compound	electron mass (experimental) [m_e]
Ge (Fd-3m, diamond, transverse, 4 K)	0.08152
SiC (3C, density-of-states, per valley)	0.35
InP (zincblende, 300 K)	0.077
Si (Fd-3m, diamond, density-of-states, 4 K)	1
Ge (probably density-of-states)	0.55
InGaZnO4 (amorphous)	0.34
InSb (80 K)	0.0145
InAs (weighted average over directions)	0.023